Reported measurements

Sc2Te3 by measurement -> cohesive energy 4.38 eV per atom
Co (sublimation energy) by measurement -> cohesive energy 4.4 eV per atom
Er (P63/mmc, hcp) by measurement -> cohesive energy 3.29 eV per atom
Te (0 K) by measurement -> cohesive energy 2 eV per atom
CaO by measurement -> cohesive energy 5.55 eV per atom
Pd (corrected for zero-point effects) by measurement -> cohesive energy 3.92 eV per atom
Tl (sublimation energy at 0 K, 0 K) by measurement -> cohesive energy 1.87 eV per atom
Pd (sublimation energy) by measurement -> cohesive energy 3.936 eV per atom
CaO by measurement -> cohesive energy 5.505 eV per atom
Tb (P63/mmc, hcp) by measurement -> cohesive energy 3.9 eV per atom
InAs (298 K) by measurement -> cohesive energy 3.1 eV per atom
W (sublimation energy) by measurement -> cohesive energy 8.8 eV per atom
In (heat of condensation) by measurement -> cohesive energy 2.52 eV per atom
Tl (sublimation energy) by measurement -> cohesive energy 1.87 eV per atom
CaO (atomization enthalpy at 298 K, from measured heats, 298 K) by measurement -> cohesive energy 5.46 eV per atom
O (solid, heat of atomization at 300 K or melting point, whichever lower) by measurement -> cohesive energy 2.6 eV per atom